Laboratory data

| formula | magnetic order, experimental |
|---|---|
| Sr2FeO3 (G-type) | antiferromagnetic |
| Mn3O4 (non-collinear triangular structure) | ferrimagnetic |
| CrSe (hexagonal) | antiferromagnetic |
| ThCo5 | ferromagnetic |